Experimental results

[measured] AlCl3: melting point = 190.2 °C
[measured] LiInS2 (approximate): melting point = 1000 °C
[measured] HfN (Fm-3m, NaCl type): melting point = 3300 °C
[measured] Rb3ZrF7: melting point = 900 °C
[measured] RbBF4: melting point = 590 °C
[measured] CrO3: melting point = 198 °C
[measured] CrVO4 (incongruent): melting point = 810 °C
[measured] ReSi2 (I4/mmm, C11b, MoSi2 type): melting point = 1930 °C